compound & method & superconducting temperature [K] \\
\hline
Bi2Sr2CaCu2O8 (Bi2212, optimally doped, oxygen content nominal) & experiment & 90 \\
Sr2RuO4 (zero field) & experiment & 1.5 \\
Bi2Sr2CuO6 (approximate, nominal composition) & experiment & 9 \\
Ti0.85Ru0.15 (as-cast) & experiment & 1.9 \\
Nb0.85Zr0.15 (bcc, approximate value, near bcc phase boundary) & experiment & 11 \\
YBa2Cu3O6.57 (ceramic, orthorhombic, oxygen removed by argon anneal) & experiment & 55 \\
Y0.9Pr0.1Ba2Cu3O6.95 & experiment & 78 \\
Ti0.9785Fe0.0215 (α^m (martensite), quenched from 1000 C) & experiment & 3 \\